{"formula": "Li2Pt3B (polycrystal, zero resistance)", "source": "experimental", "superconducting temperature [K]": 3.05}
{"formula": "Mo2BC (Mo2BC type)", "source": "experimental", "superconducting temperature [K]": 7.5}